Laboratory data

composition	bulk modulus (experimental) [GPa]
CaTiSiO5 (C2/c, titanite structure, A2/a, isothermal, high-pressure phase, fit to data above 3.6 GPa, K' fixed at 4)	131.4
Kr (solid, isothermal, 115 K)	1.34